Experimental results

## Al65Cu20Co15 (decagonal quasicrystal, along periodic axis, along c, 298 K)
Experimental results
resistivity: 39 μΩ cm